{"formula": "AuPb3 (tetragonal)", "source": "measured", "unit cell": "a = 11.958 Å, c = 5.878 Å"}
{"formula": "LiFePO4 (powder, olivine, regenerated, 0.0867% Al impurity)", "source": "measured", "unit cell": "a = 10.329 Å, b = 6.007 Å, c = 4.692 Å"}
{"formula": "HCa2Nb3O10(H2O)0.5 (P4/mbm, Dion-Jacobson)", "source": "measured", "unit cell": "a = 5.452 Å, c = 14.414 Å"}
{"formula": "CdBi2S4 (monoclinic)", "source": "measured", "unit cell": "a = 13.095 Å, b = 3.979 Å, c = 14.611 Å"}
{"formula": "Bi2Se2Te (R-3m, tetradymite-type)", "source": "measured", "unit cell": "a = 4.183 Å, c = 29.137 Å"}
{"formula": "BiCrO3 (powder, monoclinic perovskite, 298 K)", "source": "measured", "unit cell": "a = 9.479 Å, b = 5.485 Å, c = 9.582 Å"}
{"formula": "AgGaSe2 (I-42d, chalcopyrite, 298 K)", "source": "measured", "unit cell": "a = 5.985 Å, c = 10.9 Å"}
{"formula": "Yb (Fm-3m, fcc)", "source": "measured", "unit cell": "a = 5.483 Å"}
{"formula": "BiF3 (cubic)", "source": "measured", "unit cell": "a = 5.853 Å"}
{"formula": "MgSiO3 (clinoenstatite)", "source": "measured", "unit cell": "a = 9.606 Å, b = 8.819 Å, c = 5.171 Å"}
{"formula": "Na2PO3F (α)", "source": "measured", "unit cell": "a = 5.75 Å, b = 9.28 Å, c = 6.854 Å"}
{"formula": "BaAl2Si3O10(H2O)4 (edingtonite, orthorhombic)", "source": "measured", "unit cell": "a = 9.6 Å, b = 9.7 Å, c = 6.5 Å"}